Values from experiment

In the laboratory, Si (from specific heat between half and 1.5 times theta, calorimetric) shows a Debye temperature of 580 K. In the laboratory, Mg2Ge (300 K) shows a Debye temperature of 363 K. According to lab measurements, USnCo (P-62m, Fe2P type) has a Debye temperature of 194 K. According to lab measurements, NaCl (Fm-3m, rock-salt, elastic) has a Debye temperature of 289 K. According to lab measurements, BeO (calorimetric) has a Debye temperature of 1180 K. In the laboratory, Ba8Zn5.7Ge40 (clathrate) shows a Debye temperature of 220 K. According to lab measurements, NaCl (Fm-3m, rocksalt, low-temperature limit, calorimetric) has a Debye temperature of 321 K. In the laboratory, Ho (used for Debye-Waller correction, 300 K) shows a Debye temperature of 183 K. In the laboratory, Co (hexagonal) shows a Debye temperature of 385 K. In the laboratory, Rh (calorimetric, 10 K) shows a Debye temperature of 450 K. According to lab measurements, LiCl has a Debye temperature of 420 K. According to lab measurements, Ir (calorimetric) has a Debye temperature of 420 K. According to lab measurements, Cu (from specific heat between half and 1.5 times theta, calorimetric) has a Debye temperature of 310 K. In the laboratory, Ag (from low-temperature heat capacity, calorimetric) shows a Debye temperature of 226.5 K. In the laboratory, Cu (from elastic constants extrapolated to 0 K, elastic, 0 K) shows a Debye temperature of 344.5 K. According to lab measurements, Ho (hexagonal, low-temperature value) has a Debye temperature of 191 K.